Laboratory data

Experiments find that BaTiO3 (ceramic, poled, approximate) has a piezoelectric coefficient d33 of 190 pC/N.
Experiment gives Na0.5Bi0.5TiO3 (ceramic) a piezoelectric coefficient d33 of 81 pC/N.
Experiment gives BaTiO3 (ceramic, tetragonal perovskite, poled) a piezoelectric coefficient d33 of 191 pC/N.
Experiment gives AlN (P63mc, wurtzite, approximate value) a piezoelectric coefficient d33 of 5 pC/N.
Experiment gives BaTiO3 (ceramic, perovskite) a piezoelectric coefficient d33 of 190 pC/N.
Experiments find that Pb0.85Sn0.15Ti0.95Mn0.05O3 (ceramic, tetragonal perovskite) has a piezoelectric coefficient d33 of 24 pC/N.
Experiments find that Hf0.93Y0.07O2 (film, effective, converse effect) has a piezoelectric coefficient d33 of 2.5 pC/N.
Experiment gives Bi4Ti2.98V0.02O12 (ceramic, bismuth layer-structured, m=3, poled, non-oriented ceramic, 298 K) a piezoelectric coefficient d33 of 26 pC/N.